By experiment, one obtains for TiB2 (P6/mmm, AlB2 type, congruent) a melting point of 3500 K. Measurements on NaAlSi3O8 yield a melting point of 1390 K.